[measured] U: melting point = 1402 K